Energy gap
- Tc3W2: 0 eV
- NiWO4: 2.97 eV
- K3WO3F3: 4.3 eV
- AgIn(WO4)2: 3.12 eV
- BiYWO6: 2.71 eV
- KY(WO4)2: 4.3 eV